Reported measurements

[lab-measured] I2 (orthorhombic): density = 4.9 g/cm³
[lab-measured] TiO2 (Pbca, brookite, typical value for natural mineral): density = 4.1 g/cm³
[lab-measured] Th(NH)2 (R-3m, powder): density = 7 g/cm³
[lab-measured] SNSbF6 (Pbca, 293 K): density = 3.1 g/cm³
[lab-measured] ZrSiO4 (I41/amd, zircon, calculated density, nonmetamict): density = 4.7 g/cm³
[lab-measured] La (Fm-3m, β, fcc, phase stable 310-868 C): density = 6.2 g/cm³
[lab-measured] ZrO2 (cubic, synthetic gem cubic zirconia): density = 5.9 g/cm³
[lab-measured] Tl6Ge2Te6 (triclinic, X-ray density): density = 7.7 g/cm³
[lab-measured] As (rhombohedral, 298 K): density = 5.8 g/cm³
[lab-measured] LuSI (hexagonal): density = 5.7 g/cm³
[lab-measured] BaBe0.75Si1.25 (P6/mmm, AlB2 type): density = 4.2 g/cm³
[lab-measured] Be2SiO4 (R-3, phenakite, natural, approximate): density = 3 g/cm³
[lab-measured] Pb2Mg2(OH)2Si2O7 (molybdophyllite): density = 4.7 g/cm³
[lab-measured] CaS (Fm-3m, oldhamite, given as specific gravity, natural mineral): density = 2.6 g/cm³
[lab-measured] KAlSi2O6 (leucite): density = 2.5 g/cm³
[lab-measured] K3Na(UO2)(CO3)3(H2O) (P-62c, grimselite): density = 3.3 g/cm³
[lab-measured] Na3Li3Al2F12 (cryolithionite, specific gravity, 298 K): density = 2.8 g/cm³
[lab-measured] RbCeSiS4 (orthorhombic, calculated from X-ray cell): density = 3.4 g/cm³
[lab-measured] Ca3(SO4)(CO3)Mn(OH)6(H2O)12 (P63, jouravskite, measured specific gravity): density = 1.9 g/cm³
[lab-measured] KCl (cubic, 298 K): density = 2 g/cm³
[lab-measured] K6Na2(VO)2(SO4)7 (P43212, calculated from X-ray cell): density = 2.7 g/cm³
[lab-measured] AlN (ceramic, technical ceramic, >97% AlN): density = 3.3 g/cm³
[lab-measured] YPO4 (xenotime, 298 K): density = 4.3 g/cm³
[lab-measured] Ni3Se2 (R32, rhombohedral): density = 7.3 g/cm³
[lab-measured] CuAsS (Pna21, lautite, measured): density = 4.9 g/cm³
[lab-measured] Pd0.5Ag0.5: density = 11 g/cm³
[lab-measured] Al(PO3)3 (298 K): density = 2.8 g/cm³
[lab-measured] VN (300 K): density = 6.1 g/cm³
[lab-measured] BaPtCl6(H2O)6 (monoclinic): density = 2.9 g/cm³
[lab-measured] Mg2As2O7 (C2/m, thortveitite type): density = 4 g/cm³
[lab-measured] K3V(CN)5NO(H2O)2 (Pccn, directly measured, not X-ray density): density = 1.8 g/cm³
[lab-measured] Lu2O3 (bcc): density = 9.4 g/cm³